compound & method & density [g/cm³] \\
\hline
Co3(PO4)2 (monoclinic) & experiment & 3.8 \\
AlAsO4 (alarsite) & experiment & 3.32 \\
ZrSiO4 (I41/amd, zircon) & experiment & 4.68 \\
CuAl6(PO4)4(OH)8(H2O)5 (turquoise) & experiment & 2.84 \\
AlO(OH) (orthorhombic) & experiment & 3.44 \\
Fe (specific gravity relative to water) & experiment & 7.84 \\
Mg3Si2O5(OH)4 (chrysotile) & experiment & 2.55 \\
MoC (γ, hexagonal) & experiment & 8.65 \\
Ta (film, 17 nm sputter-type thin layer under surface oxide, from reflectivity fit) & experiment & 15.96 \\
Ce (β (hexagonal), 293 K) & experiment & 6.66 \\
Pb (polycrystal, electrodeposited, 99.96 to 99.99% Pb) & experiment & 11.34 \\
CoYbB5O10 (P21/m, monoclinic, calculated from X-ray cell) & experiment & 4.88 \\